Laboratory data

Ta3B2 (tetragonal) by measurement -> density 15 g/cm³
Zn2(MoO4)(TeO3) (monoclinic, from X-ray cell) by measurement -> density 4.978 g/cm³
Ag2S (acanthite, given as specific gravity) by measurement -> density 7.3 g/cm³
RbBiGeS4 (monoclinic, calculated from X-ray cell, 153 K) by measurement -> density 4.287 g/cm³
Al2SiO4F2 (topaz, 298 K) by measurement -> density 3.53 g/cm³
Au3.69Ba4Ge2Te9 (orthorhombic, X-ray density) by measurement -> density 7.025 g/cm³
InSb (F-43m, sphalerite, X-ray density) by measurement -> density 5.782 g/cm³
BaIrO3 (C2/m, 9R, crystallographic density) by measurement -> density 8.84 g/cm³
(NiO)0.176(ZnO)0.323(Fe2O3)0.501 (ceramic, sintered, porosity below 1%) by measurement -> density 5.3 g/cm³
FeBr2 (298 K) by measurement -> density 4.636 g/cm³
TaB2 by measurement -> density 12.58 g/cm³
KCr(SO4)2(H2O)12 by measurement -> density 1.84 g/cm³
Ca3Fe2(SiO4)3 (andradite) by measurement -> density 3.8 g/cm³
LiFePO4 (theoretical (crystallographic) density) by measurement -> density 3.6 g/cm³
Ca3Fe2(SiO4)3 (Ia-3d, andradite, natural gem) by measurement -> density 3.85 g/cm³
W by measurement -> density 19.14 g/cm³
Mg2Si2O6 (enstatite, orthorhombic) by measurement -> density 3.21 g/cm³
PbS (galena, average for mineral) by measurement -> density 7.5 g/cm³
Na2S(H2O)9 by measurement -> density 1.4 g/cm³
Ho (hexagonal close-packed) by measurement -> density 8.78 g/cm³
AgSbS2 (Cc, miargyrite, directly measured) by measurement -> density 5.25 g/cm³
Se (amorphous, vitreous) by measurement -> density 4.28 g/cm³
SiC (abrasive grain) by measurement -> density 3.21 g/cm³
SnS (Pnma, B29) by measurement -> density 5.2 g/cm³
Ti3O5 (298 K) by measurement -> density 4.21 g/cm³
BaCO3 (synthetic) by measurement -> density 4.3 g/cm³
Zr (reactor grade 702, 298 K) by measurement -> density 6.51 g/cm³
Fe2O3 (hexagonal, 298 K) by measurement -> density 5.25 g/cm³
ZnS (P63mc, wurtzite, artificial material) by measurement -> density 4.1 g/cm³
Bi2Te2S (R-3m, tetradymite, natural mineral) by measurement -> density 7.3 g/cm³
Fe (bcc, 293 K) by measurement -> density 7.874 g/cm³
K0.54Sn3.54Bi11.46Se21 (calculated from X-ray cell) by measurement -> density 7.03 g/cm³